Laboratory data

Measurements on BaTiO3 (parallel to polarisation, typical value) yield a piezoelectric coefficient d33 of 130 pC/N.
Measurements on CdSe yield a piezoelectric coefficient d33 of 7.8 pC/N.
By experiment, one obtains for Bi4Ti2.95(Mg0.3333Nb0.6667)0.05O12 (ceramic) a piezoelectric coefficient d33 of 30 pC/N.
Measurements on PbTiO3 (298 K) yield a piezoelectric coefficient d33 of 50 pC/N.
By experiment, one obtains for PbNb2O6 (ceramic, orthorhombic, poled, 89.5% dense, at 120 Hz) a piezoelectric coefficient d33 of 71 pC/N.
Measurements on CdSe (hexagonal, 298 K) yield a piezoelectric coefficient d33 of 7.8 pC/N.
Measurements on Sr0.9Nd0.1Bi2Nb2O9 (ceramic, Aurivillius, textured 95%, TGG) yield a piezoelectric coefficient d33 of 27 pC/N.
By experiment, one obtains for Pb0.97Nd0.02Zr0.54Ti0.46O3 (ceramic) a piezoelectric coefficient d33 of 355 pC/N.
Measurements on Pb0.97La0.03Zn0.1Nb0.2Zr0.37Ti0.33O3 (ceramic, perovskite, poled, hot-pressed and annealed, about 1.5% Pb-deficient) yield a piezoelectric coefficient d33 of 715 pC/N.
By experiment, one obtains for PbZr0.55Ti0.45O3 (ceramic, poled) a piezoelectric coefficient d33 of 175 pC/N.
By experiment, one obtains for PbSc0.275Ta0.275Ti0.45O3 (ceramic, poled, near morphotropic phase boundary) a piezoelectric coefficient d33 of 655 pC/N.
Measurements on PbZn0.31Nb0.62Ti0.07O3 (rhombohedral perovskite, poled along [001], along [001]) yield a piezoelectric coefficient d33 of 2460 pC/N.
Measurements on Na0.5Bi0.5TiO3 (ceramic, rhombohedral perovskite, poled, sol-gel ceramic, 298 K) yield a piezoelectric coefficient d33 of 81 pC/N.
By experiment, one obtains for Pb0.64Bi0.36Ti0.64Sc0.36O3 (ceramic, perovskite) a piezoelectric coefficient d33 of 460 pC/N.
Measurements on CdS (hexagonal (6mm)) yield a piezoelectric coefficient d33 of 10 pC/N.
By experiment, one obtains for Ba0.9Ca0.1TiO3 (ceramic, tetragonal, 298 K) a piezoelectric coefficient d33 of 170 pC/N.
By experiment, one obtains for Na0.9Ba0.1Nb0.9Ti0.1O3 (ceramic, 298 K) a piezoelectric coefficient d33 of 147 pC/N.
By experiment, one obtains for Ba0.98Ca0.02Ti0.96Sn0.04O3 (ceramic, textured ceramic, 98% texture, along [001]) a piezoelectric coefficient d33 of 546 pC/N.
By experiment, one obtains for PbSn0.34Ti0.46Mg0.0667Nb0.1333O3 (ceramic) a piezoelectric coefficient d33 of 380 pC/N.
Measurements on Bi0.5K0.5TiO3 (ceramic) yield a piezoelectric coefficient d33 of 74 pC/N.
Measurements on Na0.395K0.1Bi0.505Ti0.995Fe0.005O3 (ceramic, poled ceramic, 298 K) yield a piezoelectric coefficient d33 of 150 pC/N.
By experiment, one obtains for GaN (film, effective, converse effect, MBE film) a piezoelectric coefficient d33 of 3.1 pC/N.
By experiment, one obtains for Pb(Zn0.31Nb0.62Ti0.07)O3 a piezoelectric coefficient d33 of 2400 pC/N.
By experiment, one obtains for Bi0.5Pb0.5Sc0.25Fe0.25Ti0.5O3 (ceramic, approximate, near morphotropic phase boundary) a piezoelectric coefficient d33 of 300 pC/N.
By experiment, one obtains for BaTiO3 (ceramic, microwave sintered from hydrothermal powder, grain size 2.5 um, highest value) a piezoelectric coefficient d33 of 350 pC/N.
By experiment, one obtains for AlN (hexagonal) a piezoelectric coefficient d33 of 5 pC/N.
Measurements on Bi0.68Pb0.32Fe0.54Zn0.07Ti0.39O3 (ceramic, perovskite, fine-grained, poled, along poling direction) yield a piezoelectric coefficient d33 of 30 pC/N.
Measurements on Ba0.85Ca0.15Ti0.9Zr0.1O3 (ceramic, R-O-T phase boundary) yield a piezoelectric coefficient d33 of 572 pC/N.
By experiment, one obtains for Bi0.9Pr0.1FeO3 (ceramic, rhombohedral) a piezoelectric coefficient d33 of 42 pC/N.
By experiment, one obtains for Pb0.88La0.12(Zr0.4Ti0.6)0.97O3 (ceramic, poled ceramic) a piezoelectric coefficient d33 of 235 pC/N.
Measurements on Ba0.85Ca0.15Zr0.1Ti0.9O3 (ceramic, R-T phase boundary) yield a piezoelectric coefficient d33 of 620 pC/N.
By experiment, one obtains for Pb(Zr0.3478Ti0.3922Ni0.052Zn0.0347Nb0.1733)O3 (ceramic, tetragonal perovskite, poled, 1.66 um grains, 95% dense, 298 K) a piezoelectric coefficient d33 of 320 pC/N.